Experimental results

Researchers measured KAl2(PO4)2F(H2O)4 (orthorhombic) and found that its density is 2.44 g/cm³.
When FeCr2O4 (Fd-3m, chromite, at STP) is measured, the density is 5.086 g/cm³.
Researchers measured Al4(SO4)(OH)10(H2O)5 (felsobanyaite, given as specific gravity) and found that its density is 2.33 g/cm³.
Researchers measured Cd4GeS6 (monoclinic) and found that its density is 4.57 g/cm³.
Researchers measured CaFeAs3O7(H2O)3 (lazarenkoite) and found that its density is 3.45 g/cm³.
When SiO2 (β-quartz, high-temperature form) is measured, the density is 2.53 g/cm³.
Researchers measured CaTh(PO4)2 (P21/c, brabantite, monazite type, X-ray density, natural mineral heated to 900 C) and found that its density is 5.28 g/cm³.
Researchers measured Ca3Mn(SO4)2(OH)6(H2O)3 (P-62c, despujolsite, measured specific gravity) and found that its density is 2.46 g/cm³.
Researchers measured K2Ca4Al2Be4Si24O60(H2O) (milarite) and found that its density is 2.52 g/cm³.
When Be (α) is measured, the density is 1.85 g/cm³.
When Na1.79Ho0.39Al21.67O34 (β-Al2O3) is measured, the density is 3.363 g/cm³.
When Cu12Sb4S13 (I-43m, tetrahedrite, calculated from X-ray cell) is measured, the density is 4.99 g/cm³.